Experiment gives NH4SCN (81 K) a monoclinic angle β of 97.19 °.
Experiment gives FeAl2(PO4)2(OH)2 (scorzalite) a monoclinic angle β of 120.7 °.
Experiments find that Bi3Sb0.8Pb0.2Sr4.1Ca3.9CuO15 (4441, monoclinic, oxygen content 15+delta) has a monoclinic angle β of 99.7 °.
Experiment gives CsNb6Cl12O2 a monoclinic angle β of 101.6 °.
Experiments find that Y4Al0.7Si1.3O7.7N1.3 (monoclinic) has a monoclinic angle β of 108.12 °.
Experiments find that ErIr3B2 (ErIr3B2 type) has a monoclinic angle β of 91.3 °.
Experiments find that VH2P3O10 has a monoclinic angle β of 102.82 °.
Experiments find that Er(OH)2Cl (1s monoclinic) has a monoclinic angle β of 106.42 °.